When UO2Cl2 (Pnma, 298.15 K) is measured, the formation enthalpy is -1243.9 kJ/mol.
Researchers measured WO2.72 (298 K) and found that its formation enthalpy is -753.9 kJ/mol.
Researchers measured Zn(OH)2 (298 K) and found that its formation enthalpy is -641.9 kJ/mol.
Researchers measured FeAsO4(H2O)3.5 (kaňkite, 298 K) and found that its formation enthalpy is -1940.2 kJ/mol.